Measured properties

Measurements on Fe3GaC0.5 (Pm-3m, L12, precipitate in Zr,C-doped Fe-Ga-Al alloy) yield a unit cell of a = 3.75 Å.

By experiment, one obtains for YC (Fm-3m, NaCl type) a unit cell of a = 5.11 Å.

Measurements on La1.85Sr0.15Cu0.975Ni0.025O4 (powder, tetragonal) yield a unit cell of a = 3.775 Å, c = 13.222 Å.

By experiment, one obtains for LaFeO3 (powder, orthorhombic perovskite) a unit cell of c = 5.553 Å.

Measurements on PbTe (doped with 0.07 at.% Tl) yield a unit cell of a = 6.46 Å.

By experiment, one obtains for Na2CsC60 (fcc, sample No. 2 of same nominal composition) a unit cell of a = 14.176 Å.

Measurements on BaTi0.97Ge0.03O3 (P4mm, ceramic, tetragonal perovskite) yield a unit cell of a = 3.995 Å, c = 4.035 Å.

By experiment, one obtains for RhAs (MnP type (B31)) a unit cell of b = 3.58 Å.

By experiment, one obtains for MnAl3 (orthorhombic) a unit cell of a = 14.82 Å.

Measurements on MnAl (τ, tetragonal cell, c/a = 1.28) yield a unit cell of a = 2.77 Å.

By experiment, one obtains for Sr10(PO4)6Br2 (P63/m, apatite) a unit cell of a = 9.964 Å, c = 7.207 Å.

By experiment, one obtains for Al0.3Cr1.7O3 (R-3c, D5_1) a unit cell of a = 4.93 Å, c = 13.55 Å.

Measurements on TlBaSrCaCu2O7 (ceramic, 1212 type, single Tl-O layer, tetragonal, oxygen content not determined, nominal O7) yield a unit cell of a = 3.85 Å, c = 12.3 Å.

By experiment, one obtains for GdCo2B2 (I4/mmm, 298 K) a unit cell of c = 9.541 Å.

Measurements on NbBr5 (orthorhombic) yield a unit cell of a = 6.127 Å, c = 18.55 Å.

Measurements on La0.95Ca0.05MnO3 (orthorhombic perovskite, Pnma setting, 293 K) yield a unit cell of a = 5.666 Å, b = 7.712 Å, c = 5.535 Å.

By experiment, one obtains for LuMo6S8 (R-3, rhombohedral, hexagonal axes) a unit cell of a = 9.08 Å, c = 11.15 Å.

By experiment, one obtains for Ni2MnAl (B2/L2_1, quenched, partly disordered) a unit cell of a = 5.822 Å.

By experiment, one obtains for ErIrGe2 (YIrGe2 type) a unit cell of a = 4.227 Å, b = 15.94 Å, c = 8.783 Å.

By experiment, one obtains for EuBa2Cu3O6.59 (tetragonal, annealed under vacuum at 450 C) a unit cell of a = 3.883 Å, c = 11.814 Å.

By experiment, one obtains for NaAl(H2O)6(SO4)2 (tamarugite) a unit cell of a = 7.353 Å, b = 25.225 Å, c = 6.097 Å.

By experiment, one obtains for As14Pt72Zn14 (P4/mmm, powder, TlAsPd5 type) a unit cell of a = 3.88 Å, c = 7 Å.

By experiment, one obtains for BN (hexagonal, graphite-type) a unit cell of a = 2.504 Å.

Measurements on Fe8N (α'' (D2g)) yield a unit cell of a = 5.72 Å, c = 6.29 Å.